Task: give the experimental result for CeB6 (298 K).
Answer: linear thermal expansion coefficient 6.8 10⁻⁶/K